Take the gap of cadmium germanium phosphide to be approximately 1.8 eV. Another example is Eu3In2P4, with a gap of about 0.5 eV.